Reported measurements

## KCl (Fm-3m, at 589 nm, NaCl structure, 298 K)
Measured results
refractive index: 1.4907

## Se (amorphous, at 822 nm, glassy)
Measured results
refractive index: 2.574

## MnTe (at 589 nm)
Measured results
refractive index: 3.26

## Bi2VO5.5 (film, at 532 nm)
Measured results
refractive index: 2.4

## CuBr (at 656 nm, cubic, -43m)
Measured results
refractive index: 2.09

## H0.5Al0.5(UO2)2(AsO4)2(H2O)20 (at 589 nm, arsenuranospathite I, greatest principal value)
Measured results
refractive index: 1.542

## PbTiO3 (at 589 nm, tetragonal)
Measured results
refractive index: 2.75

## Ca4Al2Fe2O10 (at 589 nm, brownmillerite, greatest principal value)
Measured results
refractive index: 2.04